Reported measurements

compound	Curie temperature (measured) [K]
Fe17Gd2 (R-3m, Th2Zn17 type)	472
La0.67Mg0.33MnO3	96
Dy (ferromagnetic to helical screw transition)	87
Nd0.5Sr0.5MnO3 (Imma, approximate; ferromagnetic metal above charge-ordering transition)	250
Y1.88Lu0.2Ca0.92Ge0.92Fe4.08O12 (garnet)	465
Mn4N (antiperovskite, ferrimagnetic ordering, printed as TN)	745
Mn4N (fcc)	738
Gd2Fe15.5Cu1.5 (R-3m, polycrystal, Th2Zn17 type)	460
Na2NiFeF7 (weberite)	90
ErCo3B2	20
RuSr2GdCu2O8 (ordering of Ru moments)	135
UGe2	54